Values from experiment

When K2PbCu(NO2)6 (β, pseudotetragonal Fmmm cell, incommensurate structure, 275 K) is measured, the unit cell is a = 10.75 Å, c = 10.5 Å.

When YBi (Fm-3m, NaCl type) is measured, the unit cell is a = 6.256 Å.

Researchers measured CaAl3(PO4)2(OH)5(H2O) (triclinic dimorph of crandallite) and found that its unit cell is a = 7.01 Å, b = 9.819 Å, c = 9.697 Å.

When Be (Im-3m, β (bcc), phase stable above 1523 K) is measured, the unit cell is a = 2.551 Å.